Band gap
- Co2Nb: 0 eV
- Pb3Nb2O8: 2.72 eV
- Nb3Se4: 0 eV
- Nb3Au: 0 eV
- Sr2Nb2O7: 3.9 eV
- NaNbO3: 3.4 eV